For BaZn(SeO3)2, Eg = 3.8 eV.

Take the band gap of copper selenite to be 3.9 eV.